Measured properties

| formula | refractive index, lab-measured |
|---|---|
| BaB2O4 (along c) | 1.5425 |
| LiNbO3 (at 1060 nm, 298 K) | 2.2 |
| (NH4)2Pu(NO3)6 (at 589 nm, greatest principal value) | 1.663 |
| Zn5AgInS7 (at 532 nm, hexagonal, along c) | 2.5 |
| ZrO2 (film, usable 300-7000 nm) | 2.1 |
| Na2Si2O5 (P21/c, at 589 nm, natrosilite (β), least principal value) | 1.507 |
| BaTiO3 (at 632.8 nm, above the Curie temperature) | 2.42 |
| Pb3Ge(SO4)2(OH)6(H2O)3 (at 589 nm, fleischerite, along c) | 1.776 |
| SiO2 (amorphous, film, at 632.8 nm, photo-CVD at 100 C from silane and NO2, as deposited on boron-implanted Si, 298 K) | 1.45 |
| C (Fd-3m, diamond, low-frequency limit, 298 K) | 2.387 |
| InSb (at 633 nm) | 4.28 |
| Y2OSiO4 (at 589 nm, greatest principal value) | 1.825 |
| HfSi2 (film, at 590.4 nm, polycrystalline film) | 3.249 |